W (fitted where Cm = half of 3R, calorimetric) by measurement -> Debye temperature 310 K